Laboratory data

According to lab measurements, UO2.667 (α, 298 K) has a standard entropy of 22.51 cal/(mol K).

According to lab measurements, NiSeO3(H2O)2 (amorphous, 298 K) has a standard entropy of 47 cal/(mol K).

According to lab measurements, CoSb0.98 (298 K) has a standard entropy of 16.9 cal/(mol K).

In the laboratory, FeCl3 (298.15 K) shows a standard entropy of 34 cal/(mol K).

In the laboratory, HgO (yellow, 298 K) shows a standard entropy of 17.6 cal/(mol K).

According to lab measurements, Pd (Fm-3m, fcc) has a standard entropy of 9.06 cal/(mol K).

According to lab measurements, Ni0.4444Se0.5556 (S minus S0, zero-point entropy excluded, 298.15 K) has a standard entropy of 8.506 cal/(mol K).

According to lab measurements, Pb3O4 (minium, tetragonal, 298 K) has a standard entropy of 50.5 cal/(mol K).